Laboratory data

Sn (cast, 293 K) by measurement -> density 7300 kg/m³